{"formula": "NaNO3 (calcite type (NaNO3 structure), hexagonal cell, 583 K)", "source": "experimental", "unit cell": "c = 17.61 Å"}
{"formula": "Ba(Gd0.5Nb0.5)O3 ((NH4)3FeF6 type ordered perovskite)", "source": "experimental", "unit cell": "a = 8.5 Å"}
{"formula": "(La0.18Sm0.20Dy0.18Er0.18Y0.26)2O3 (P63/mmc, polycrystal, H-type hexagonal, 2527 K)", "source": "experimental", "unit cell": "a = 3.87 Å, c = 6.17 Å"}
{"formula": "ZrB12 (UB12 type)", "source": "experimental", "unit cell": "a = 7.41 Å"}
{"formula": "Gd (P63/mmc, hcp, 297 K)", "source": "experimental", "unit cell": "a = 3.63 Å"}
{"formula": "BaAl2Si3O10(H2O)4 (edingtonite)", "source": "experimental", "unit cell": "a = 9.52 Å, b = 9.64 Å, c = 6.51 Å"}
{"formula": "Mg5(CO3)4(OH)2(H2O)4 (hydromagnesite)", "source": "experimental", "unit cell": "a = 10.11 Å, b = 8.94 Å, c = 8.38 Å"}
{"formula": "ZnGa2Te4 (tetragonal)", "source": "experimental", "unit cell": "a = 8.36 Å"}
{"formula": "Ca2LaFe3O8 (orthorhombic vacancy-ordered perovskite)", "source": "experimental", "unit cell": "a = 5.46 Å, b = 11.29 Å, c = 5.56 Å"}
{"formula": "Ba3ZnTa2O9 (ceramic, perovskite, hexagonal cell, sintered 1350 C, 120 h)", "source": "experimental", "unit cell": "a = 5.78 Å, c = 7.11 Å"}
{"formula": "ErBa2Cu3O6 (tetragonal, oxygen-deficient)", "source": "experimental", "unit cell": "a = 3.85 Å, c = 11.8 Å"}
{"formula": "YbFeMgO4 (R-3m, (1,1)-type)", "source": "experimental", "unit cell": "a = 3.43 Å"}
{"formula": "FeAl2O4 (Fd-3m, spinel)", "source": "experimental", "unit cell": "a = 8.14 Å"}
{"formula": "CuFe2O4 (tetragonally distorted H1_1 (spinel))", "source": "experimental", "unit cell": "a = 5.86 Å, c = 8.7 Å"}
{"formula": "K2Pt(OH)6 (R-3, Na2Sn(OH)6 type)", "source": "experimental", "unit cell": "c = 12.89 Å"}
{"formula": "Nb2C (γ, hcp)", "source": "experimental", "unit cell": "a = 3.13 Å"}
{"formula": "Gd3Co2GaGe2O12 (Ia-3d, garnet)", "source": "experimental", "unit cell": "a = 12.45 Å"}
{"formula": "CuWO3F2", "source": "experimental", "unit cell": "a = 5.22 Å, b = 9.6 Å, c = 3.67 Å"}
{"formula": "La10Co7Ga3 (Y10Co7Ga3 type)", "source": "experimental", "unit cell": "a = 24.5 Å, b = 4.2 Å, c = 10.05 Å"}
{"formula": "B4C (polycrystal, fibers made from carbon fiber, average of several samples)", "source": "experimental", "unit cell": "a = 5.6 Å, c = 12.07 Å"}
{"formula": "Cu2GeSe3 (monoclinic)", "source": "experimental", "unit cell": "b = 3.96 Å"}
{"formula": "KNiCl3 (hexagonal)", "source": "experimental", "unit cell": "a = 11.79 Å, c = 5.93 Å"}
{"formula": "NiMn (powder, Θ, tetragonal (c/a 0.95), precipitate isolated from aged Fe-Ni-Mn martensite, along a)", "source": "experimental", "unit cell": "a = 3.74 Å"}
{"formula": "PrPdIn (P-62m, Fe2P type)", "source": "experimental", "unit cell": "a = 7.68 Å, c = 4.04 Å"}